Experimental results

YAlO3 (at 1079 nm, Nd3+ doped, along b) | measured | refractive index 1.96
Al2SiO5 (P-1, at 589 nm, kyanite, mean over directions) | measured | refractive index 1.72
Mg3.36Fe3.64Si8O22F2 (at 589 nm, cummingtonite, monoclinic, middle principal value) | measured | refractive index 1.634
Ca(IO3)2(H2O)6 (at 532 nm, greatest principal value) | measured | refractive index 1.688
LiOH (P4/nmm, at 589 nm, tetragonal (B10), in the basal plane) | measured | refractive index 1.4644
Ge (at 10270 nm, 94 K) | measured | refractive index 3.936
Y3Al5O12 (Ia-3d, at 700 nm, garnet) | measured | refractive index 1.8258
CdGeAs2 (in the basal plane) | measured | refractive index 3.51
MgO (Fm-3m, at 589 nm, periclase, synthetic) | measured | refractive index 1.738
TiO2 (film, at 589 nm, plasma ion-assisted evaporated film) | measured | refractive index 2.33
BaCO3 (Pnma, at 589 nm, witherite, least principal value) | measured | refractive index 1.532
CaSO4 (at 589 nm, anhydrite, natural fibrous mineral, greatest principal value) | measured | refractive index 1.616